As measured, NaAlAsO4F (durangite) is found to have a monoclinic angle β of 115 °.
As measured, Al6(AsO4)3(OH)9(H2O)13 (penberthycroftite) is found to have a monoclinic angle β of 94.19 °.
As measured, Cs1.1Sn0.9Bi9.3Se15 (monoclinic) is found to have a monoclinic angle β of 103.35 °.
CuP2 (CuP2 type) was studied experimentally, and its monoclinic angle β equals 112.68 °.
As measured, CuTe2Cl (CuTe2Cl type) is found to have a monoclinic angle β of 134.92 °.
SrTiF5 (SrFeF5 type) was studied experimentally, and its monoclinic angle β equals 96.6 °.
SrB8O11(OH)4 (strontioborite) was studied experimentally, and its monoclinic angle β equals 108.4 °.
As measured, NaTaO3 (monoclinic perovskite) is found to have a monoclinic angle β of 90.267 °.
MgAl2(SO4)4(H2O)22 (pickeringite) was studied experimentally, and its monoclinic angle β equals 95 °.
As measured, CaAl2Si7O18(H2O)6 (heulandite) is found to have a monoclinic angle β of 116.3 °.
As measured, Ce2(OH)4SO4(H2O)2 (powder) is found to have a monoclinic angle β of 90.445 °.
As measured, Ce12Pd95.09B24 is found to have a monoclinic angle β of 102.13 °.
FeSO4(H2O)6 (ferrohexahydrite) was studied experimentally, and its monoclinic angle β equals 98.37 °.
As measured, MgSO4(H2O) (kieserite) is found to have a monoclinic angle β of 116 °.
As measured, PbZr0.52Ti0.48O3 (monoclinic, 20 K) is found to have a monoclinic angle β of 90.5 °.
As measured, AlCl3 (AlCl3 type) is found to have a monoclinic angle β of 71.4 °.
Li2Sr4B12O23 was studied experimentally, and its monoclinic angle β equals 102.02 °.
As measured, TlGaSe2 (monoclinic) is found to have a monoclinic angle β of 100 °.
As measured, BaMnCrF7 (BaMnFeF7 type) is found to have a monoclinic angle β of 94.58 °.
As measured, Sm2Si2O7 (powder, type G (pseudo-orthorhombic, P21/n)) is found to have a monoclinic angle β of 90 °.
As measured, LiK(PO3)2 (α) is found to have a monoclinic angle β of 90.14 °.
As measured, Ca(B(OH)4)2(H2O)2 (hexahydroborite) is found to have a monoclinic angle β of 104.21 °.
Pb3Sb2S6 (falkmanite, monoclinic) was studied experimentally, and its monoclinic angle β equals 100.83 °.
As measured, La2Ti2O7 is found to have a monoclinic angle β of 98.62 °.
Tb2LiRuO6 (double perovskite) was studied experimentally, and its monoclinic angle β equals 90.71 °.
As measured, In10Sn6S21 is found to have a monoclinic angle β of 95.44 °.
AlCo(NH4)(PO4)2 (monoclinic, first of two monoclinic forms) was studied experimentally, and its monoclinic angle β equals 103.89 °.
As measured, CeNH4P4O12 (monoclinic, PrNH4P4O12 type) is found to have a monoclinic angle β of 110.05 °.
NiTi (B19′ martensite) was studied experimentally, and its monoclinic angle β equals 97.8 °.
In8Pb1.6Bi4S19 (monoclinic) was studied experimentally, and its monoclinic angle β equals 121.6 °.
FeSO4(H2O)7 (melanterite, 298 K) was studied experimentally, and its monoclinic angle β equals 105.57 °.
As measured, Sm2SiO5 (RE2[SiO4]O structure type A) is found to have a monoclinic angle β of 107.51 °.